Reported measurements

compound	resistivity (measured) [μΩ cm]
Cr (Im-3m, bcc)	13.1
Pt (99.9% Pt)	9.85
Cu (conductivity, pure, 373 K)	2.25
Mo0.886Re0.114 (1473 K)	56.2
Cu (Fm-3m, fcc, 298 K)	2
Fe (unalloyed iron, rounded value)	10
Au (film, electroplated, about 25 um thick)	2.85
Cu0.787Ni0.213 (solid solution, 20 wt% Ni)	30
Co (300 K)	8
Na0.296Pb0.704 (β, 573 K)	116
Cd (73 K)	1.66
Fe0.938Si0.062 (Fe-3.2 wt% Si, grain-oriented)	48
Li (printed as conductivity, 273 K)	8.47
Ho (ideal, residual resistivity subtracted, 150 K)	56
Ga (along principal axis III of the resistivity tensor, along principal axis III, 273 K)	7.5
Cu (348 K)	2.14